The bandgap is 3.6 eV for ZnTm2S4 and 2.41 eV for CsZnYSe3.